Laboratory data

By experiment, one obtains for Ni (below 1 at% Mo, for Mo) a diffusion prefactor D0 of 3 cm²/s.

Measurements on Pd (annealed, 30 mm sphere, for D) yield a diffusion prefactor D0 of 0.0067 cm²/s.

Measurements on Si (for As, 1223 to 1623 K) yield a diffusion prefactor D0 of 60 cm²/s.

Measurements on TiO2 (for Ti, 1470 to 1783 K) yield a diffusion prefactor D0 of 0.046 cm²/s.

Measurements on Mg (hexagonal, for Mg, in the basal plane) yield a diffusion prefactor D0 of 1.75 cm²/s.

By experiment, one obtains for Cu0.99Zn0.01 (α, chemical interdiffusion coefficient, for Zn, 1053 to 1188 K) a diffusion prefactor D0 of 0.056 cm²/s.

By experiment, one obtains for GaP (F-43m, zincblende, for S) a diffusion prefactor D0 of 3200 cm²/s.

Measurements on SiO2 (amorphous, vitreous silica, 22Na tracer, Infrasil fused quartz, for Na, 846 to 1273 K) yield a diffusion prefactor D0 of 0.0344 cm²/s.

Measurements on V (for Fe, 1115 to 1444 K) yield a diffusion prefactor D0 of 0.6 cm²/s.

Measurements on ZrN0.76 (Fm-3m, polycrystal, rock-salt, chemical diffusion, for N, 1873 to 2473 K) yield a diffusion prefactor D0 of 0.75 cm²/s.

By experiment, one obtains for Al2O3 (R-3c, α-alumina structure, for Al) a diffusion prefactor D0 of 28 cm²/s.

By experiment, one obtains for Mg (hcp, self-diffusion, second of two listed values, pairs with 1.41 eV, for Mg) a diffusion prefactor D0 of 1.5 cm²/s.

Measurements on Si (for As) yield a diffusion prefactor D0 of 8.85 cm²/s.

By experiment, one obtains for Cd (for Au, in the basal plane, 448 to 583 K) a diffusion prefactor D0 of 3.16 cm²/s.

Measurements on Zr (Im-3m, polycrystal, β, for Cr, 1209 to 1409 K) yield a diffusion prefactor D0 of 0.00207 cm²/s.

Measurements on Ag (for H, 661 to 873 K) yield a diffusion prefactor D0 of 0.00282 cm²/s.

By experiment, one obtains for Si (neutral-vacancy component of diffusivity, for Tl) a diffusion prefactor D0 of 1.37 cm²/s.

By experiment, one obtains for GaAs (low concentration limit, for Cd) a diffusion prefactor D0 of 0.05 cm²/s.

Measurements on Si (interstitial Mn, combined fit to two data sets, for Mn, 287 to 1473 K) yield a diffusion prefactor D0 of 0.00163 cm²/s.

Measurements on NaCl (for Cl, 770 to 1020 K) yield a diffusion prefactor D0 of 60.7 cm²/s.

By experiment, one obtains for Fe (α (bcc), interstitial diffusion, for N) a diffusion prefactor D0 of 0.003 cm²/s.

Measurements on MgO (self-diffusion, for O, 1523 to 2073 K) yield a diffusion prefactor D0 of 2.5e-06 cm²/s.

Measurements on Fe (Im-3m, α (bcc), for C) yield a diffusion prefactor D0 of 0.008 cm²/s.

By experiment, one obtains for Co0.572Ga0.428 (polycrystal, for Ga, 1193 to 1345 K) a diffusion prefactor D0 of 140 cm²/s.